Mo6S8 is a metal ($E_g$ = 0 eV). GdMo6S8 is metallic, so its bandgap is 0 eV. The conduction band of Bi2Mo3O12 lies 2.88 eV above its valence band. Another example is Mo6S3Br6, with a bandgap of approximately 1.64 eV.